## BN (ceramic, hexagonal, hot-pressed, perpendicular to pressing, 1273 K)
Experimental results
thermal conductivity: 26.8 W/(m K)

## InAs (cubic, 500 K)
Experimental results
thermal conductivity: 15 W/(m K)

## BeO (308.2 K)
Experimental results
thermal conductivity: 282 W/(m K)

## Gd3Al5O12 (garnet, 300 K)
Experimental results
thermal conductivity: 9.8 W/(m K)

## ZnGeAs2
Experimental results
thermal conductivity: 6.65 W/(m K)

## AlN (ceramic)
Experimental results
thermal conductivity: 190 W/(m K)

## Cd (P63/mmc, close-packed hexagonal, 300 K)
Experimental results
thermal conductivity: 96.8 W/(m K)

## Sb (gray, 273 K)
Experimental results
thermal conductivity: 25.9 W/(m K)

## AlN (ceramic, sintered with 4.5% YLiO-CaO additive, 3.27 g/cm3)
Experimental results
thermal conductivity: 170 W/(m K)

## AlN (ceramic, lowest of five commercial grades, 298 K)
Experimental results
thermal conductivity: 90 W/(m K)

## Al2O3 (ceramic, 99.5% purity, 673 K)
Experimental results
thermal conductivity: 14 W/(m K)

## Bi (273 K)
Experimental results
thermal conductivity: 7.41 W/(m K)

## Zn (300 K)
Experimental results
thermal conductivity: 116 W/(m K)

## Hf (polycrystal, α, 300 K)
Experimental results
thermal conductivity: 23.5 W/(m K)

## Ba (smoothed by polynomial fit in temperature, 150 K)
Experimental results
thermal conductivity: 20.501 W/(m K)

## H2O (ice, 273 K)
Experimental results
thermal conductivity: 2.2 W/(m K)

## Ba8Ga15.89Cu0.003Sn30.11 (I-43m, clathrate-VIII, p-type, 298 K)
Experimental results
thermal conductivity: 0.7 W/(m K)

## UO2 (1500 K)
Experimental results
thermal conductivity: 2.6 W/(m K)

## Ge (n-type doped, bare substrate, 260 K)
Experimental results
thermal conductivity: 74.7 W/(m K)

## Pt (200 K)
Experimental results
thermal conductivity: 72.6 W/(m K)

## MoS2 (film, 20 nm thick, reduced by thickness, along c, 298 K)
Experimental results
thermal conductivity: 0.9 W/(m K)

## Re (hcp, 300 K)
Experimental results
thermal conductivity: 47.9 W/(m K)

## U3Si (ε, tetragonal, 338 K)
Experimental results
thermal conductivity: 17.5 W/(m K)

## Zr (P63/mmc, hcp, commercially pure (unalloyed reactor grade and grade 702), 300 to 800 K)
Experimental results
thermal conductivity: 22 W/(m K)

## Fe (Armco iron, 99.92% pure, 673.15 K)
Experimental results
thermal conductivity: 48.846 W/(m K)

## Be (before neutron irradiation)
Experimental results
thermal conductivity: 200 W/(m K)

## BaFe12O19 (ceramic, sintered magnet, 296 K)
Experimental results
thermal conductivity: 3 W/(m K)

## Si (amorphous, film, sputtered film, out-of-plane, 298 K)
Experimental results
thermal conductivity: 1.44 W/(m K)

## SiC (ceramic, alpha, sintered, 873 K)
Experimental results
thermal conductivity: 50 W/(m K)

## Cr (99.998%, recrystallised, 100 K)
Experimental results
thermal conductivity: 150 W/(m K)

## Cu3SbTe4 (300 K)
Experimental results
thermal conductivity: 5 W/(m K)

## ThO2 (ceramic, hot pressed, bulk density 9.58 g/cm3, 311 K)
Experimental results
thermal conductivity: 13.8 W/(m K)